When BaZnSiO4 (P6322, hexagonal, mean for six-coordinated Ba(3) site, for Ba-O) is measured, the bond length is 2.72 Å.